Measured properties

Task: give the experimental result for CaSiO3 (P-1, at 589 nm, pseudowollastonite, middle principal value).
Answer: refractive index 1.611

Task: give the experimental result for CdTe (polycrystal, at 1000 nm, Irtran 6, 293 K).
Answer: refractive index 2.838

Task: give the experimental result for NiCl2(H2O)6 (at 589 nm, least principal value).
Answer: refractive index 1.53

Q: What refractive index has been measured for Li(N2H5)BeF4 (at 1060 nm, along c, 298 K)?
A: 1.3983.

Q: What refractive index has been measured for BaB2O4 (at 632.8 nm, along c)?
A: 1.5506.

Q: What refractive index has been measured for NH4Fe3(SO4)2(OH)6 (at 589 nm, ammoniojarosite)?
A: 1.8.

Task: give the experimental result for GaAs (at 650 nm).
Answer: refractive index 3.83

Q: What refractive index has been measured for FeO(OH) (Pnma, at 589 nm, goethite, greatest principal value)?
A: 2.457.

Q: What refractive index has been measured for NaAlSi3O8 (albite, orientation-averaged, visible, relative to air)?
A: 1.53.

Task: give the experimental result for RbAlSi3O8 (at 589 nm, monoclinic, probably sanidine structure, greatest principal value).
Answer: refractive index 1.529

Task: give the experimental result for KReO4 (at 589 nm, tetragonal).
Answer: refractive index 1.643

Q: What refractive index has been measured for Be2BO3(OH) (at 589 nm, hambergite, middle principal value)?
A: 1.5908.